Experimental results

In the laboratory, LaGaO3 shows a melting point of 1715 °C.
In the laboratory, NdBi (congruent) shows a melting point of 1900 °C.
According to lab measurements, Cd(ClO4)2(H2O)6 (congruent, hydrate in water system) has a melting point of 129 °C.
In the laboratory, Al6Si2O13 (mullite) shows a melting point of 1828 °C.
In the laboratory, PbO (needles) shows a melting point of 890 °C.
According to lab measurements, ScF3 (VF3 type) has a melting point of 1552 °C.
According to lab measurements, AgBiS2 (α (schapbachite, cubic)) has a melting point of 801 °C.
In the laboratory, BaSi2 shows a melting point of 1180 °C.
According to lab measurements, Al4B2O9 (incongruent) has a melting point of 1050 °C.
According to lab measurements, Li7U6F31 (incongruent) has a melting point of 610 °C.
In the laboratory, TiRu (Pm-3m, CsCl, congruent) shows a melting point of 2130 °C.
According to lab measurements, CeN (cubic) has a melting point of 2557 °C.
In the laboratory, NiAl (Pm-3m, B2) shows a melting point of 1682 °C.
In the laboratory, ZrO2 (Fm-3m, cubic fluorite, approximate) shows a melting point of 2750 °C.
According to lab measurements, TiAg (L1_0 (CuAu type), ordered f.c. tetragonal, incongruent (peritectic)) has a melting point of 1039 °C.
According to lab measurements, In2O3 (approximate) has a melting point of 2000 °C.
In the laboratory, TiO1.985 (P42/mnm, rutile, approximate; rutile TiO2 that lost oxygen, composition at melting point) shows a melting point of 1843 °C.
In the laboratory, InCl3(H2O)3 shows a melting point of 56 °C.
According to lab measurements, Ca12Al14O33 (congruent, in air of ordinary humidity) has a melting point of 1392 °C.
According to lab measurements, In2Te has a melting point of 460 °C.
According to lab measurements, GdS (cubic) has a melting point of 2027 °C.
According to lab measurements, Hg2Cl2 has a melting point of 525 °C.
According to lab measurements, NH2OH (solid) has a melting point of 32.05 °C.
In the laboratory, PBr5 shows a melting point of 106 °C.